trithorium tetraphosphide
Bandgap: 0.43 eV

B6Th
Bandgap: 0 eV

thorium dicarbide
Bandgap: 0 eV

ThOs3B2
Bandgap: 0 eV